According to lab measurements, Fe2O3 (R-3c, α, 300 K) has an elastic constant C44 of 85 GPa. According to lab measurements, U (alpha, 293 K) has an elastic constant C44 of 124.79 GPa.